[lab-measured] SnS (orthorhombic, direct, 300 K): band gap = 1.09 eV
[lab-measured] AlSb (indirect, 300 K): band gap = 1.61 eV
[lab-measured] SiC (6H, indirect, 300 K): band gap = 2.9 eV
[lab-measured] CdSe (P63mc, wurtzite, direct): band gap = 1.7 eV
[lab-measured] ZnS (α, hexagonal, direct): band gap = 3.8 eV
[lab-measured] B (thermal gap from intrinsic conduction above 200 C, intrinsic electrical conductivity): band gap = 1.4 eV
[lab-measured] Cu2O (direct, parity-forbidden; yellow exciton series limit, optical absorption, 4.2 K): band gap = 2.17 eV
[lab-measured] Cu3SbSe4 (I-42m, stannite type, 298 K): band gap = 0.3 eV
[lab-measured] AgI (direct): band gap = 2.8 eV
[lab-measured] Cs2Au2I6 (mixed-valence double perovskite, direct): band gap = 1.31 eV
[lab-measured] BP (cubic, 298 K): band gap = 2.0 eV
[lab-measured] CuInSe2 (I-42d, direct): band gap = 1.0 eV
[lab-measured] Sn (Fd-3m, diamond, direct, 0 K): band gap = 0.0 eV
[lab-measured] Cd0.8Zn0.2Te (approximate value): band gap = 1.6 eV
[lab-measured] InP (F-43m, zincblende, low temperature, from exciton spectra): band gap = 1.42 eV
[lab-measured] PbTe (Fm-3m, rock salt, direct, around 0 K, 0 K): band gap = 0.19 eV
[lab-measured] ZnS (zincblende, direct, T up to about 10 K, 10 K): band gap = 3.78 eV
[lab-measured] C (Fd-3m, diamond, type IIa): band gap = 5.47 eV
[lab-measured] AlN (P63mc, wurtzite, 300 K): band gap = 6.2 eV
[lab-measured] CoP3 (Im-3, skutterudite, 298 K): band gap = 0.43 eV
[lab-measured] Ta2O5 (orthorhombic): band gap = 4.1 eV
[lab-measured] ZrO2 (bulk): band gap = 5.2 eV
[lab-measured] GaAs (direct, substrate, Franz-Keldysh oscillations present, photoreflectance, 300 K): band gap = 1.42 eV
[lab-measured] PbTe (300 K): band gap = 0.29 eV